Values from experiment

Mg2SiO4 (298 K) was studied experimentally, and its density equals 3.223 g/cm³.
Al2O3 (corundum, mean specific gravity of gem material) was studied experimentally, and its density equals 4 g/cm³.
UN (Fm-3m, rock-salt (B1), X-ray density) was studied experimentally, and its density equals 14.32 g/cm³.
As measured, InAs (F-43m, zincblende, 300 K) is found to have a density of 5.67 g/cm³.
As measured, NH4NO3 (solid, theoretical (crystal) density) is found to have a density of 1.73 g/cm³.
B (given as specific gravity) was studied experimentally, and its density equals 2.5 g/cm³.
PdO (tetragonal, 298 K) was studied experimentally, and its density equals 8.3 g/cm³.
As (yellow, cubic, 291 K) was studied experimentally, and its density equals 2.026 g/cm³.
As measured, Nb2AlC is found to have a density of 6.5 g/cm³.
Al (cubic) was studied experimentally, and its density equals 2.702 g/cm³.
Pu (δ', tetragonal, phase stable 451 to 476 C) was studied experimentally, and its density equals 16 g/cm³.
Li2O (Fm-3m, fluorite) was studied experimentally, and its density equals 2.01 g/cm³.
As measured, Ca5Si5O15(H2O) (xonotlite) is found to have a density of 2.71 g/cm³.
As measured, Mn (I4/mmm, γ, tetragonal A6) is found to have a density of 7.21 g/cm³.
Al2SiO5 (Pnma, sillimanite, 298 K) was studied experimentally, and its density equals 3.248 g/cm³.
As measured, EuSi2 (tetragonal) is found to have a density of 5.46 g/cm³.
As measured, DyBO3 (χ-DyBO3 (triclinic), polymorph made under high pressure) is found to have a density of 7.113 g/cm³.
SiO2 (coesite, mineral specific gravity) was studied experimentally, and its density equals 2.93 g/cm³.
U6Co was studied experimentally, and its density equals 17.7 g/cm³.
As measured, Al2O3 (R-3c, corundum, from lattice parameters, 298 K) is found to have a density of 3.9851 g/cm³.
As measured, K3Bi is found to have a density of 2.98 g/cm³.
As measured, PbFe2Zn(SO4)2(OH)6 (beaverite-(Zn), trigonal) is found to have a density of 4.25 g/cm³.
Se (amorphous, below glass transition) was studied experimentally, and its density equals 4.28 g/cm³.
As measured, Ni3(AsO4)2(H2O)8 (C2/m, annabergite) is found to have a density of 3.23 g/cm³.
As measured, K3Fe(CN)6 (298 K) is found to have a density of 1.87 g/cm³.
ZrSi2 (Cmcm) was studied experimentally, and its density equals 4.83 g/cm³.
As measured, Rb2ReF8 is found to have a density of 4.5 g/cm³.
As measured, ZnSiAs2 (I-42d, chalcopyrite) is found to have a density of 4.7 g/cm³.
BaMnS2 (Pnma, SrZnO2 type) was studied experimentally, and its density equals 4.11 g/cm³.
SbI3 (290 K) was studied experimentally, and its density equals 4.92 g/cm³.
As measured, ThO2 (thorianite, specific gravity of mineral) is found to have a density of 9.99 g/cm³.
Pb (given as specific gravity) was studied experimentally, and its density equals 11.3 g/cm³.